TbCo2Fe2B (1b site, for Tb, 2 K) | measured | ordered moment 8 μB
CrF3 (R-3c, for Cr, 4.2 K) | measured | ordered moment 3 μB
LaOFeAs (SDW state, derived from NMR not neutrons, for Fe) | measured | ordered moment 0.63 μB
NdFe4Sb12 (polycrystal, about 28% Nd deficiency, for Nd) | measured | ordered moment 2.04 μB
Cr2BeO4 (Pnma, Cr I site, for Cr, 4.2 K) | measured | ordered moment 1.55 μB
HoVO3 (distorted perovskite, for V, 4.2 K) | measured | ordered moment 1.12 μB
Fe3(PO4)2(H2O)4 (for Fe) | measured | ordered moment 4.6 μB
ErOs2Si2 (for Er) | measured | ordered moment 8.24 μB
Fe2.875Cr0.125Al0.5Si0.5 (Fm-3m, powder, DO3, Cr on B and D sites, antiparallel to Fe, nominal composition, for Cr, 298 K) | measured | ordered moment 1.44 μB
NdMnO3 (approximate value, for Nd, 2 K) | measured | ordered moment 1.2 μB
SrFeO3 (cubic perovskite, stoichiometric, helical order, for Fe, 77 K) | measured | ordered moment 2.7 μB
La2CuO4 (antiferromagnetic Néel state, for Cu) | measured | ordered moment 0.48 μB
Tb2O2Se (P-3m1, for Tb, 1.5 K) | measured | ordered moment 6.5 μB
U3As4 (I-43d, Th3P4 type, net moment along [111], for U) | measured | ordered moment 1.82 μB
Fe0.467V0.533 (Pm-3m, CsCl type (B2), approximate, average over iron atoms, for Fe, 77 K) | measured | ordered moment 0.7 μB
HoRh4B4 (tetragonal, approximate, for Ho) | measured | ordered moment 8.7 μB
CrTe (P63/mmc, NiAs type, for Cr) | measured | ordered moment 2.45 μB
Mn3O4 (I41/amd, hausmannite, octahedral B site, for Mn, 29 K) | measured | ordered moment 3.05 μB
La2CuO4 (powder, sample with Neel temperature 220 K, for Cu, 10 K) | measured | ordered moment 0.48 μB
Nd3Co11B4 (P6/mmm, 1a site, for Nd, 2 K) | measured | ordered moment 2.1 μB
MnS (β, for Mn) | measured | ordered moment 5 μB
TbFeO3 (Pnma, for Fe, 97 K) | measured | ordered moment 4.8 μB
HoNi4B (Ni i site, for Ni, 1.6 K) | measured | ordered moment 0.2 μB
CoSO4 (Pnma, β, for Co, 4.2 K) | measured | ordered moment 3.8 μB